Values from experiment

Q: What unit cell has been measured for Co2.86Fe0.14Sn2S2 (trigonal, hexagonal axes)?
A: a = 5.368 Å, c = 13.188 Å.

Task: give the experimental result for BiFeO3 (R3c, rhombohedrally distorted perovskite, hexagonal axes, 298 K).
Answer: unit cell a = 5.57 Å, c = 13.9 Å

Q: What unit cell has been measured for Li (Im-3m, bcc, 293 K)?
A: a = 3.502 Å.

Q: What unit cell has been measured for FClO3 (tetragonal, at liquid air temperature)?
A: a = 7.66 Å, c = 5.31 Å.